| composition | electronic permittivity, measured |
|---|---|
| CaF2 (Fm-3m, fluorite) | 2.04 |
| ZnO (along c) | 3.78 |
| SiC (P63mc, α) | 6.9 |
| TlBr (Pm-3m, CsCl type) | 5.41 |
| Cd3As2 (I41cd, α, tetragonal) | 16 |
| In2O3 (film, undoped, sprayed film) | 4.201 |
| Cu2O (298 K) | 6.2 |
| Y3Ga5O12 (Ia-3d, garnet) | 3.72 |
| InSb (F-43m, zincblende) | 15.68 |
| GaAs0.25Sb0.75 (film, 77 K) | 12.1 |
| InI | 7.7 |
| CsBr (Pm-3m, CsCl structure, 290 K) | 2.78 |